| formula | monoclinic angle β [°], lab-measured |
|---|---|
| UO2(OH)2 (β, monoclinic description of the orthorhombic cell, 553 K) | 122.8 |
| Na2Si2O5 (natrosilite (β), synthetic) | 104.24 |
| LiMnF4 (monoclinic, 298 K) | 113.24 |
| Te(OH)6 (powder, monoclinic) | 99.68 |
| Na2Ti3O7 (monoclinic) | 101.6 |
| Cu2SiS3 (monoclinic) | 107.49 |
| NbOI2 (NbOCl2 type) | 104.6 |
| Ag17.6Pb12.8Sb38.1As11.5S96 (arsenquatrandorite) | 89.993 |
| Pb3Fe2(PO4)4 (monoclinic) | 116.88 |
| Ni50Mn34Fe3In13 (6M martensite, 110 K) | 92.1 |
| Cd2.8Bi8.1S15 (monoclinic) | 97.84 |
| Ca2Fe3(AsO4)3O2(H2O)3 (arseniosiderite) | 96 |
| NaMg(SO4)F(H2O)2 (uklonskovite) | 113.14 |
| Na2Ca3(CO3)4 (P1n1 setting, synthesized at 6 GPa) | 89.923 |
| KAl2(AlSi3O10)(OH)2 (muscovite) | 95.78 |
| Ag2Te (hessite, monoclinic) | 111.9 |